Experimental results

In the laboratory, CaSO4 (α, soluble form, 298 K) shows a formation enthalpy of -1425.2 kJ/mol.

According to lab measurements, UO3 (α, 298 K) has a formation enthalpy of -1221.7 kJ/mol.

In the laboratory, CaAl2Al2Si2O10(OH)2 (margarite, 298 K) shows a formation enthalpy of -6236.6 kJ/mol.

According to lab measurements, MgCO3 has a formation enthalpy of -1116 kJ/mol.

According to lab measurements, SnS (orthorhombic) has a formation enthalpy of -101 kJ/mol.

In the laboratory, CrCl3 (298 K) shows a formation enthalpy of -563.54 kJ/mol.

According to lab measurements, In2O3 (Ia-3, bixbyite) has a formation enthalpy of -926 kJ/mol.

According to lab measurements, Al2SiO5 (kyanite, 298.15 K) has a formation enthalpy of -2591.7 kJ/mol.

In the laboratory, Cr3Si (Pm-3n, A15) shows a formation enthalpy of -138.1 kJ/mol.

In the laboratory, LiBrO3 (298 K) shows a formation enthalpy of -356.4 kJ/mol.

According to lab measurements, KVO3 (orthorhombic) has a formation enthalpy of -1170 kJ/mol.

According to lab measurements, CaSiO3 (β, 298 K) has a formation enthalpy of -1636.8 kJ/mol.

In the laboratory, RbClO3 shows a formation enthalpy of -392.46 kJ/mol.

In the laboratory, LiCl(H2O) (298.2 K) shows a formation enthalpy of -713 kJ/mol.

In the laboratory, LiClO4(H2O) (298 K) shows a formation enthalpy of -697.1 kJ/mol.

In the laboratory, LiTl (Pm-3m, B2) shows a formation enthalpy of -53.6 kJ/mol.

According to lab measurements, AlH3 has a formation enthalpy of -11 kJ/mol.

In the laboratory, Al2SiO5 (andalusite, 298 K) shows a formation enthalpy of -2591.7 kJ/mol.

According to lab measurements, KMg3AlSi3O10(OH)2 (phlogopite, Al/Si disordered, 298.15 K) has a formation enthalpy of -6226 kJ/mol.

In the laboratory, CeO1.83 (298 K) shows a formation enthalpy of -1033.4 kJ/mol.

According to lab measurements, BiBr3 (298 K) has a formation enthalpy of -276.1 kJ/mol.

In the laboratory, PbTiO3 (macedonite, 298.15 K) shows a formation enthalpy of -1198.7 kJ/mol.

According to lab measurements, CaO (298 K) has a formation enthalpy of -636 kJ/mol.

According to lab measurements, ThOF2 (298 K) has a formation enthalpy of -1665.2 kJ/mol.